Reported measurements

formula, source, unit cell
La6Pd6P17 (La6Ni6P17 type), measured, a = 10.411 Å
"Ca2Fe5(Si8O22)(OH)2 (ferrotremolite, tremolite type)", measured, "a = 9.97 Å, b = 18.34 Å, c = 5.3 Å"
"SmInAu2 (Im-3m, powder, W type, disordered cubic subcell, annealed at 500 C)", measured, a = 3.488 Å
"La2CuO4 (orthorhombic, 293 K)", measured, "a = 5.356 Å, b = 5.401 Å, c = 13.145 Å"
"(Nb0.664Ti0.336)C (powder, MC carbide, extracted from superalloy, simplified composition)", measured, a = 4.42 Å
FeP2 (orthorhombic), measured, "a = 2.73 Å, b = 4.985 Å, c = 5.668 Å"
LaO0.5F0.5BiS2 (P4/nmm), measured, "a = 4.053 Å, c = 13.324 Å"
Mn (alpha), measured, a = 8.894 Å
MgFe4(SO4)6(OH)2(H2O)20 (magnesiocopiapite), measured, "a = 7.342 Å, b = 18.818 Å, c = 7.389 Å"
GaN (cubic), measured, a = 4.511 Å
Cs11O3 (223 K), measured, "a = 17.536 Å, b = 9.192 Å, c = 24.017 Å"
Tb2(WO4)3, measured, "a = 7.646 Å, c = 11.356 Å"
Rb2NaYbCl6 (tetragonal elpasolite), measured, "a = 10.509 Å, c = 10.576 Å"
"Pu (δ′, tetragonal)", measured, "a = 3.326 Å, c = 4.463 Å"
"Al2O3 (I41/amd, γ, tetragonal defect spinel)", measured, "a = 5.616 Å, c = 7.836 Å"
"In2O3 (film, doped, 0.1 at.% Eu/In in spray solution)", measured, a = 10.129 Å
GeAs2, measured, "b = 10.12 Å, c = 14.74 Å"
ZrCuSi (Co2Si type), measured, "a = 6.506 Å, b = 3.971 Å, c = 7.278 Å"
CuKPO4, measured, c = 6.795 Å
"NbSi2 (P6222, CrSi2 type)", measured, "a = 4.791 Å, c = 6.588 Å"
UAlRu (P-62m), measured, c = 4.02 Å
"Ca2SiO4 (P63/mmc, α)", measured, "a = 5.579 Å, c = 7.15 Å"
Ag2HgI4 (β), measured, "a = 6.32 Å, c = 12.64 Å"
LiFePO4 (olivine), measured, b = 6.008 Å